Measured properties

O2 (γ, 54.3 K) | lab-measured | elastic constant C11 2.57 GPa
NaCl (Fm-3m, halite, 290 K) | lab-measured | elastic constant C11 48.64 GPa
NaI | lab-measured | elastic constant C11 30.1 GPa
Pb (298 K) | lab-measured | elastic constant C11 47 GPa
ZnO | lab-measured | elastic constant C11 210 GPa
NaCl (Fm-3m, NaCl structure, adiabatic, 298 K) | lab-measured | elastic constant C11 49.36 GPa
Mg (hexagonal, 298 K) | lab-measured | elastic constant C11 59.4 GPa
Au0.5Cu0.5 (Fm-3m, A1, adiabatic, 298 K) | lab-measured | elastic constant C11 188.3 GPa
ZnO (P63mc, wurtzite) | lab-measured | elastic constant C11 210 GPa
Al2O3 (298 K) | lab-measured | elastic constant C11 497.6 GPa
CuZn (β-brass) | lab-measured | elastic constant C11 130 GPa
Sn (I41/amd, β, 301 K) | lab-measured | elastic constant C11 72 GPa
Au (rounded, listed as longitudinal stiffness, 298 K) | lab-measured | elastic constant C11 190 GPa
TaC0.9 (Fm-3m, B1) | lab-measured | elastic constant C11 500 GPa
W (Im-3m, bcc, 300 K) | lab-measured | elastic constant C11 523.27 GPa
HgTe (F-43m, zinc blende, 300 K) | lab-measured | elastic constant C11 53.6 GPa
Al (adiabatic, 298 K) | lab-measured | elastic constant C11 106.8 GPa
Si | lab-measured | elastic constant C11 166.2 GPa
AgCl (295 K) | lab-measured | elastic constant C11 58.6 GPa
Ta (Im-3m, bcc) | lab-measured | elastic constant C11 262 GPa
MnF2 (200 K) | lab-measured | elastic constant C11 105 GPa
YbAgGe (P-62m, ZrNiAl type, 4.2 K) | lab-measured | elastic constant C11 61.8 GPa
RbI (Fm-3m, rock-salt) | lab-measured | elastic constant C11 25.4 GPa
AgCl | lab-measured | elastic constant C11 60.5 GPa
Pt (Fm-3m, fcc, 298 K) | lab-measured | elastic constant C11 346.7 GPa
LiNbO3 (trigonal, constant electric field) | lab-measured | elastic constant C11 203 GPa
NaCl (Fm-3m, NaCl type, 300 K) | lab-measured | elastic constant C11 49.36 GPa
Ir (Fm-3m, fcc) | lab-measured | elastic constant C11 590 GPa
Mn0.45Zn0.50Fe2.05O4 (298 K) | lab-measured | elastic constant C11 234 GPa
Te | lab-measured | elastic constant C11 34.4 GPa
CaCO3 (R-3c, calcite, 498 K) | lab-measured | elastic constant C11 136.1 GPa
Fe1.96Mg0.66Mn0.33Ca0.09Al1.96Si3O12 (garnet, 298 K) | lab-measured | elastic constant C11 306.7 GPa